[experimental] Ni0.889Sn0.111 (quenched alloy, extrapolated to 0 K, 0 K): saturation moment per atom = 0.22 μB
[experimental] SmFeNi4: saturation moment per atom = 0.39 μB
[experimental] ZrZn2: saturation moment per atom = 0.043 μB
[experimental] PbFe12O19 (M-type hexaferrite, 0 K): saturation moment per atom = 0.58 μB
[experimental] PrFeNi4: saturation moment per atom = 0.88 μB
[experimental] Ni0.6Zn0.4Fe2O4 (Fd-3m, spinel): saturation moment per atom = 0.73 μB
[experimental] U3Sb4 (I-43d, Th3P4 type): saturation moment per atom = 0.67 μB
[experimental] Pr2Fe14BH5 (powder, extrapolated to 1/H = 0, 77 K): saturation moment per atom = 1.7 μB
[experimental] Fe3O4 (inverse spinel, low temperature): saturation moment per atom = 0.59 μB
[experimental] Pt0.848Co0.152: saturation moment per atom = 0.48 μB
[experimental] Fe (extrapolated to 0 K, 0 K): saturation moment per atom = 2.2 μB
[experimental] LaKMn0.8Fe0.2MoO6 (P222, polycrystal, orthorhombic double perovskite, spontaneous magnetization, possibly spin canted, 10 K): saturation moment per atom = 0.13 μB
[experimental] Y2CaFe4SnO12 (Ia-3d, garnet, saturation moment per formula unit at 0 K, 0 K): saturation moment per atom = 0.26 μB
[experimental] Y3Fe62B14 (Im-3m, crystalline, printed per Fe, 4 K): saturation moment per atom = 1.5 μB
[experimental] Fe3O4 (magnetite, inverse spinel): saturation moment per atom = 0.6 μB
[experimental] Fe0.84Cr0.16 (Im-3m, ferrite (bcc)): saturation moment per atom = 1.9 μB